Reported measurements

As measured, CsPO3 is found to have a melting point of 736 °C.
Mn11Si19 (congruent) was studied experimentally, and its melting point equals 1140 °C.
Ne (solid, triple point, 43 kPa) was studied experimentally, and its melting point equals -249 °C.
TlVF4 (incongruent) was studied experimentally, and its melting point equals 885 °C.
TaB2 was studied experimentally, and its melting point equals 3120 °C.
Os (approximate) was studied experimentally, and its melting point equals 3040 °C.
CoI2 was studied experimentally, and its melting point equals 520 °C.
CsTaCl6 (table footnote: melts with decomposition) was studied experimentally, and its melting point equals 548 °C.
As measured, USi2 is found to have a melting point of 1700 °C.
As measured, HfN (fcc) is found to have a melting point of 3310 °C.
As measured, BaB2O4 (α) is found to have a melting point of 1100 °C.
Y3Fe5O12 (garnet, in air, incongruent) was studied experimentally, and its melting point equals 1560 °C.